Values from experiment

Measurements on GaN (acceptor activation energy, for Ca) yield a defect level above the valence band of 169 meV.
By experiment, one obtains for CuInS2 (acceptor, from free-to-bound emission, for Cu vacancy) a defect level above the valence band of 110 meV.
By experiment, one obtains for Ge (acceptor, ground state, for Tl) a defect level above the valence band of 13 meV.
By experiment, one obtains for Al0.3Ga0.7As (acceptor, approximate, for Ge) a defect level above the valence band of 80 meV.
By experiment, one obtains for SiC (R3m, 15R, acceptor, hexagonal-like site, for Ga) a defect level above the valence band of 300 meV.
Measurements on C (diamond, acceptor, thermal activation of conductivity, for B) yield a defect level above the valence band of 370 meV.
By experiment, one obtains for GaN (film, acceptor, A1 shallow effective-mass-like state, for Mg) a defect level above the valence band of 225 meV.
By experiment, one obtains for Ga0.47In0.53As (acceptor, for Si) a defect level above the valence band of 25 meV.